Niobium trialuminide has no band gap: it is a metal.

The band gap of Nb3Se5Cl7 is 1.49 eV.